Measured properties

UN (Fm-3m, rock-salt) by measurement -> formation enthalpy -290.8 kJ/mol
K2U2O7 (298.15 K) by measurement -> formation enthalpy -3250.5 kJ/mol
P4O10 (R3c, trigonal, metastable molecular, 298.15 K) by measurement -> formation enthalpy -2990 kJ/mol
Pb2O3 (298 K) by measurement -> formation enthalpy -491.7 kJ/mol